Laboratory data

compound	exciton binding energy (experimental) [meV]
ZnO (bulk)	59
ZnSe (free exciton)	19
CdTe (free exciton)	10.5
GaN (P63mc, wurtzite, C exciton)	27.3
ZnS (F-43m, zincblende)	36
CdTe	11
AlN (P63mc, wurtzite, 298 K)	50
GaN (bulk)	25
TlBr (free exciton at direct gap)	9
Si (at or below 4.2 K)	14.3
Mg0.36Zn0.64O (film, A exciton; reported independent of Mg content up to x = 0.36, 298 K)	60.4
GaN (P63mc, wurtzite, A exciton, 1.6 K)	28